Measured properties

- Cu(UO2)2(SiO3)2(OH)2(H2O)5 (P-1, cuprosklodowskite, calculated from X-ray cell): density (lab-measured) 3.83 g/cm³
- Fe (Im-3m, bcc, 293 K): density (lab-measured) 7.84 g/cm³
- NaN3 (hexagonal, 293 K): density (lab-measured) 1.846 g/cm³
- Ca4(Si2O6)(CO3)(OH)2 (P21/c, fukalite, X-ray density): density (lab-measured) 2.799 g/cm³